Sr(Mn0.5Mo0.5)O3 (perovskite-type) | lab-measured | density 5.516 g/cm³
Mo2B (X-ray density from lattice constants) | lab-measured | density 9.31 g/cm³
Fe9Ni9S16 (pentlandite, 298 K) | lab-measured | density 4.8 g/cm³
TaN | lab-measured | density 13.7 g/cm³
FeBr2 | lab-measured | density 4.62 g/cm³
Cs2Hg3Sn2S8 (triclinic, calculated from X-ray cell) | lab-measured | density 5.207 g/cm³
Nb2C (P63/mmc, L'3 type) | lab-measured | density 7.83 g/cm³
Cu7.49SiS5.49I0.51 (cubic, calculated from X-ray cell) | lab-measured | density 5.102 g/cm³
NH4HCO3 (specific gravity 60/60 F, 289 K) | lab-measured | density 1.58 g/cm³
CuSe (P63/mmc, klockmannite, 298 K) | lab-measured | density 6.122 g/cm³
TiO2 (I41/amd, anatase, pigment, specific gravity) | lab-measured | density 3.9 g/cm³
Cs2Pt2(NO2)2(NH3)2Br6 (Pnma) | lab-measured | density 4.5 g/cm³
TiO2 (anatase) | lab-measured | density 3.88 g/cm³
Al2O3 (R-3c, corundum, from X-ray cell) | lab-measured | density 3.986 g/cm³
Cu2SnS3 (ZnS type) | lab-measured | density 4.74 g/cm³
Al3(PO4)2(OH)3(H2O)4 (coeruleolactite) | lab-measured | density 2.57 g/cm³